Ta (natural isotopic composition) by measurement -> superconducting temperature 4.38 K